formula	Poisson's ratio (experimental)
UO2 (polycrystal, cubic, isotropic average from single-crystal data, 293 K)	0.32
Al6Si2O13 (ceramic, mullite, porosity below 5%, 296 K)	0.25
B2O3 (amorphous, glass)	0.3
Cd (isotropic)	0.3
TiO2	0.27
Co2SiO4 (isotropic aggregate average, 500 K)	0.32
Hf0.67Y0.33O1.835 (fluorite, 298 K)	0.27
C (amorphous, amorphous diamond)	0.12
SiO2 (amorphous, fused silica, Corning 7940)	0.17
SrO (Hill average of single-crystal elastic constants, 80 K)	0.21
Si3N4 (ceramic, sintered, typical value)	0.28
MgAl2O4 (spinel, Raytran commercial grade)	0.26
Fe3O4 (polycrystal, cubic, isotropic average from single-crystal data, 293 K)	0.26
Zn (polycrystal)	0.25
Pt (cast)	0.38
Re (hcp)	0.3